{"formula": "OsO4 (white)", "source": "measured", "heat of fusion [kJ/mol]": 9.625}
{"formula": "CSO (trigonal)", "source": "measured", "heat of fusion [kJ/mol]": 4.73}
{"formula": "Fe0.95O", "source": "measured", "heat of fusion [kJ/mol]": 31.4}
{"formula": "Cu", "source": "measured", "heat of fusion [kJ/mol]": 13.14}
{"formula": "N2H4 (solid)", "source": "measured", "heat of fusion [kJ/mol]": 13}
{"formula": "V2O5", "source": "measured", "heat of fusion [kJ/mol]": 65.3}